Table 9. Forbidden gap of some solids
Material	Eg (eV)
LuRhO₃	2.2
LuCu₂Si₂	0